Measured properties

Measurements on Ge (diamond, acceptor, substitutional, for Ga) yield a defect level above the valence band of 0.0108 eV.